{"formula": "CdTe", "source": "lab-measured", "melting point [K]": 1370}
{"formula": "U0.8Pu0.2O2", "source": "lab-measured", "melting point [K]": 3083}
{"formula": "ThS (cubic, column does not distinguish melting from decomposition)", "source": "lab-measured", "melting point [K]": 2500}
{"formula": "SO2 (triple point, 12.56 mm Hg)", "source": "lab-measured", "melting point [K]": 197.68}